Arsenic trisulfide is a semiconductor. Its bandgap is approximately 2.5 eV.

FeAsSe's bandgap is 0.6 eV.